Reported measurements

| compound | magnetic order, experimental |
|---|---|
| FeF3 (P6/mmm, hexagonal tungsten bronze, three sublattices at 120 degrees, 4.2 K) | antiferromagnetic |
| FeOOH (goethite (α), also weakly ferromagnetic) | antiferromagnetic |
| LaOFeAs (Cmme, orthorhombic Cmma, stripe-type order of iron moments) | antiferromagnetic |
| UCo2Ge2 (I4/mmm, ThCr2Si2 type) | antiferromagnetic |
| UGe2 (weak) | ferromagnetic |
| Ba3NbFe3Si2O14 (P321, 120° helical spin arrangement) | antiferromagnetic |
| ErFe3(BO3)4 (easy-plane) | antiferromagnetic |
| NpAsSe (P4/nmm, ZrSiS type) | ferromagnetic |